{"formula": "Ce3Al (congruent)", "source": "lab-measured", "melting point [°C]": 655}
{"formula": "Ru", "source": "lab-measured", "melting point [°C]": 2305}
{"formula": "CdGa2S4 (congruent)", "source": "lab-measured", "melting point [°C]": 978}
{"formula": "LaCl3 (hexagonal)", "source": "lab-measured", "melting point [°C]": 855}
{"formula": "NaPrF4 (incongruent)", "source": "lab-measured", "melting point [°C]": 800}
{"formula": "TaZrC2", "source": "lab-measured", "melting point [°C]": 3772}
{"formula": "BN", "source": "lab-measured", "melting point [°C]": 3030}
{"formula": "NiCl2", "source": "lab-measured", "melting point [°C]": 1031}
{"formula": "InCl3 (monoclinic)", "source": "lab-measured", "melting point [°C]": 583}
{"formula": "Mg3BPO7 (approximate)", "source": "lab-measured", "melting point [°C]": 1230}
{"formula": "Ta0.252Mo0.748 (polycrystal, arc melted)", "source": "lab-measured", "melting point [°C]": 2700}
{"formula": "GeSe (orthorhombic)", "source": "lab-measured", "melting point [°C]": 675}
{"formula": "NaI (cubic)", "source": "lab-measured", "melting point [°C]": 651}
{"formula": "Be", "source": "lab-measured", "melting point [°C]": 1286}
{"formula": "FeO (cubic)", "source": "lab-measured", "melting point [°C]": 1355}
{"formula": "In12Sn5S23 (incongruent)", "source": "lab-measured", "melting point [°C]": 856}